[lab-measured] Co: bulk modulus = 185 GPa
[lab-measured] CaMg(CO3)2 (dolomite, adiabatic, Voigt-Reuss-Hill average, 298 K): bulk modulus = 94.9 GPa
[lab-measured] CsClO4: bulk modulus = 15 GPa
[lab-measured] Ni (approximate value): bulk modulus = 170 GPa